Reported measurements

PBr2N was studied experimentally, and its melting point equals 190 °C.
As measured, VC (fcc metal lattice) is found to have a melting point of 2650 °C.